As measured, Cr (enthalpy of atomisation) is found to have a cohesive energy of 398 kJ/mol.

Au (Fm-3m, fcc, standard enthalpy of atomization, 298 K) was studied experimentally, and its cohesive energy equals 368 kJ/mol.

As measured, Ag (enthalpy of atomization at 298 K, 298 K) is found to have a cohesive energy of 289 kJ/mol.

As measured, P4O10 (enthalpy of atomisation at 298.15 K, 298.15 K) is found to have a cohesive energy of 6730 kJ/mol.

As measured, Zr (sublimation enthalpy to monatomic gas at 298 K, 298 K) is found to have a cohesive energy of 609 kJ/mol.

As measured, Hf (standard enthalpy of atomization) is found to have a cohesive energy of 618 kJ/mol.

Pr (enthalpy of atomisation at 298 K, 298 K) was studied experimentally, and its cohesive energy equals 357 kJ/mol.

As measured, Ga (enthalpy of formation of monatomic gas at 298 K, 298 K) is found to have a cohesive energy of 273 kJ/mol.

K (standard atomisation enthalpy, 298 K) was studied experimentally, and its cohesive energy equals 90 kJ/mol.

As measured, Cs (sublimation enthalpy at 25 C, 298 K) is found to have a cohesive energy of 79 kJ/mol.

B (enthalpy of formation of monatomic gas) was studied experimentally, and its cohesive energy equals 571 kJ/mol.

As measured, Rb (enthalpy of atomization at 298 K, 298 K) is found to have a cohesive energy of 81 kJ/mol.

K (atomisation enthalpy) was studied experimentally, and its cohesive energy equals 90 kJ/mol.

Li (sublimation enthalpy at 298 K, 298 K) was studied experimentally, and its cohesive energy equals 162 kJ/mol.

Lu (atomisation enthalpy at 298 K, 298 K) was studied experimentally, and its cohesive energy equals 428 kJ/mol.

Zr (enthalpy of atomisation at 298 K, 298 K) was studied experimentally, and its cohesive energy equals 608 kJ/mol.

As measured, Ge (atomisation enthalpy at 298 K, 298 K) is found to have a cohesive energy of 372 kJ/mol.

Rb (heat of atomization) was studied experimentally, and its cohesive energy equals 80 kJ/mol.

As measured, Os (enthalpy of formation of gas at 298 K, 298.15 K) is found to have a cohesive energy of 791 kJ/mol.

As measured, Pu (enthalpy of atomisation at 298 K, not 0 K, 298 K) is found to have a cohesive energy of 364 kJ/mol.

As measured, Rb (atomisation enthalpy at 25 C, 298 K) is found to have a cohesive energy of 81 kJ/mol.

Si (heat of sublimation) was studied experimentally, and its cohesive energy equals 456 kJ/mol.

Ga (enthalpy of atomization) was studied experimentally, and its cohesive energy equals 277 kJ/mol.

W (standard enthalpy of atomisation, 298 K) was studied experimentally, and its cohesive energy equals 849 kJ/mol.

As measured, Te (enthalpy of atomisation at 298 K, 298 K) is found to have a cohesive energy of 216 kJ/mol.

As measured, ScSb is found to have a cohesive energy of 774 kJ/mol.

CuS (atomisation enthalpy at 298 K, 298.15 K) was studied experimentally, and its cohesive energy equals 670 kJ/mol.

Bi (sublimation enthalpy at 298.15 K, 298 K) was studied experimentally, and its cohesive energy equals 209 kJ/mol.

Tl (atomization enthalpy at 298 K, not 0 K, 298 K) was studied experimentally, and its cohesive energy equals 182 kJ/mol.

Sr (atomization enthalpy of standard state, 298 K) was studied experimentally, and its cohesive energy equals 164 kJ/mol.

As measured, Mg (sublimation enthalpy to atoms) is found to have a cohesive energy of 148 kJ/mol.

Nd (enthalpy of atomization from standard state, 298 K) was studied experimentally, and its cohesive energy equals 328 kJ/mol.